For UO₂, the band gap is 2.1 eV.

What is the band gap of UPt₂? It has none, as it is a metal.